| composition | linear thermal expansion coefficient [10⁻⁶/K], measured |
|---|---|
| Ni (electrodeposit) | 13.5 |